The band gap of Sr₄Sc₂O₆Ni₂P₂ is 0 eV, as it is metallic.

BiOIO₃'s band gap is approximately 3.2 eV.